Reported measurements

By experiment, one obtains for Sr3NbGa3Si2O14 (Ca3Ga2Ge4O14 type, along c) a static permittivity of 22.
Measurements on Al2O3 (sapphire, microwave frequencies, in the basal plane) yield a static permittivity of 9.3.
Measurements on DyAlO3 (ceramic, at microwave frequency) yield a static permittivity of 18.
By experiment, one obtains for Si (typical value, low audio frequency, 298 K) a static permittivity of 12.